Reported measurements

Measurements on Mg2SiO4 (Pnma, forsterite (olivine), adiabatic modulus, isothermal derivative) yield a pressure derivative of the bulk modulus of 4.2.